Experiment gives Lu6Ni1.9Ga2.1 (I4/mcm, Y3Rh2 type) a unit cell of a = 11.3 Å, c = 24.25 Å. Experiments find that BiCrO3 (powder, monoclinic perovskite, 298 K) has a unit cell of a = 9.479 Å, b = 5.485 Å, c = 9.582 Å. Experiment gives Li2AuSb (ordered Zintl phase) a unit cell of a = 6.441 Å. Experiment gives Hf0.727Zr0.273TiO4 (ceramic, high-temperature form, α-PbO2 type, quenched from 1300 C) a unit cell of a = 4.76 Å, b = 5.551 Å, c = 5.044 Å. Experiments find that Co2ZrSn (298 K) has a unit cell of a = 6.249 Å. Experiment gives Ni10.3Al11.4Si2.3O32 (phase I) a unit cell of a = 5.666 Å, b = 11.496 Å, c = 8.098 Å. Experiment gives AgNd3SiS7 (hexagonal) a unit cell of a = 10.14 Å, c = 5.75 Å. Experiments find that MgS (rock salt) has a unit cell of a = 5.2 Å. Experiments find that Sc0.80Cr0.20B2 (P6/mmm, 298 K) has a unit cell of a = 3.12 Å, c = 3.461 Å. Experiment gives PrOs4B4 (P42/n, NdCo4B4 type) a unit cell of a = 7.567 Å, c = 4.002 Å. Experiment gives WSi2 (I4/mmm, MoSi2 type) a unit cell of a = 3.21 Å. Experiment gives Y2O2Bi (I4/mmm, polycrystal, ThCr2Si2 type, nominal O content x = 1.6, excess interstitial O) a unit cell of a = 3.873 Å, c = 13.264 Å. Experiments find that Tl2Ba2Ca2Cu3O10 (2223, tetragonal) has a unit cell of a = 3.85 Å. Experiments find that UOS (tetragonal) has a unit cell of c = 6.697 Å. Experiment gives La2TiCuO6 (double perovskite) a unit cell of a = 7.872 Å. Experiment gives Nb5Si3 (P63/mcm, Mn5Si3 type, Nowotny phase) a unit cell of a = 7.505 Å, c = 5.227 Å.